In the laboratory, InP (donor, substitutional, for Cr) shows a defect level above the valence band of 0.56 eV. In the laboratory, GaAs (acceptor, substitutional Ga site, for Cu) shows a defect level above the valence band of 0.15 eV. In the laboratory, GaAs (acceptor (-/0), substitutional on cation site, for Ni) shows a defect level above the valence band of 0.22 eV. According to lab measurements, Si (donor, 0/+ transition, negative-U center, for vacancy) has a defect level above the valence band of 0.05 eV. In the laboratory, CdTe (for Te antisite-Cd vacancy complex) shows a defect level above the valence band of 0.79 eV. According to lab measurements, GaAs (F-43m, zincblende, acceptor, for Ag) has a defect level above the valence band of 0.238 eV. In the laboratory, Ge (acceptor, first Au level, for Au) shows a defect level above the valence band of 0.15 eV. In the laboratory, GaAs (F-43m, zincblende, acceptor, Ga site, for Be) shows a defect level above the valence band of 0.028 eV.